Experimental results

Task: give the experimental result for MgO.
Answer: melting point 3220 K

Q: What melting point has been measured for LiNO3?
A: 527 K.

Q: What melting point has been measured for ZrO2 (Fm-3m, cubic fluorite-type, approximate)?
A: 2988 K.

Task: give the experimental result for Hf.
Answer: melting point 2467 K

Q: What melting point has been measured for TiO2?
A: 2089 K.

Q: What melting point has been measured for Pt (freezing point, IPTS-68 scale)?
A: 2045 K.

Q: What melting point has been measured for Si?
A: 1690 K.

Task: give the experimental result for K2W2O7 (monoclinic, incongruent).
Answer: melting point 957 K

Q: What melting point has been measured for Ge?
A: 1200 K.

Q: What melting point has been measured for CaMgSi2O6 (diopside, metastable congruent melting)?
A: 1670 K.

Q: What melting point has been measured for PSClF2?
A: 118 K.

Task: give the experimental result for KCaF3.
Answer: melting point 1343 K

Q: What melting point has been measured for InP (under its own vapour pressure)?
A: 1333 K.

Q: What melting point has been measured for Cu5Gd (P6/mmm, high-temperature, CaCu5 type, incongruent, peritectic)?
A: 1198 K.

Q: What melting point has been measured for SrWO4 (I41/a, scheelite)?
A: 1808 K.

Q: What melting point has been measured for TlBr (cubic)?
A: 740 K.